compound, source, Young's modulus [GPa]
"W (Im-3m, bcc, 773 K)", lab-measured, 379
"ZrO2 (ceramic, 298 K)", lab-measured, 223.8
GaN, lab-measured, 308
"Ti (unalloyed commercial titanium, 673 K)", lab-measured, 79.3
"ZrB2 (polycrystal value derived from single-crystal data, 1473 K)", lab-measured, 450
"Ba8Cu5Si6Ge35 (clathrate, 298 K)", lab-measured, 103
"Si (polycrystal, 2 um thick polysilicon film)", lab-measured, 165.7
Al2O3 (298 K), lab-measured, 340
"SiC (ceramic, sample density 3.1 g/cm3)", lab-measured, 470.8
"SiC (F-43m, β, cubic)", lab-measured, 430
"ZrO2 (P21/c, polycrystal, monoclinic, extrapolated to zero porosity)", lab-measured, 244
"Ag (polycrystal, tape vacuum annealed at 800 C, mainly {110}<uvw> texture, 77 K)", lab-measured, 80
"ZnS (polycrystal, cubic, 293 K)", lab-measured, 87
Mo (fiber), lab-measured, 320
"Si3N4 (ceramic, hot pressed, about 1% Mg and Fe impurities, stress parallel to pressing direction, 1273 K)", lab-measured, 260
Ca0.425La1.15S2.15 (ceramic), lab-measured, 96
SiC (polycrystal), lab-measured, 400
"Ag (polycrystal, rod, 291 K)", lab-measured, 78.94
Al, lab-measured, 67.5
"CaF2 (Fm-3m, fluorite, along [100])", lab-measured, 144.5
"LaFe4Sb12 (Im-3, skutterudite, 99% dense, 298 K)", lab-measured, 141
"Cu (polycrystal, coarse-grained)", lab-measured, 128
"Zr (α, hcp)", lab-measured, 95.5
"Cu (polycrystal, coarse-grained, 298 K)", lab-measured, 130